For LaCo₂P₂, the bandgap is zero.

For YCo₃B₂, the bandgap is zero.